Experimental results

compound & method & volume thermal expansion coefficient [10⁻⁶/K] \\
\hline
Y2Mo3O12 (powder) & experiment & -17.83 \\
Be3Al2Si6O18 (beryl, 273 to 373 K) & experiment & 1.04 \\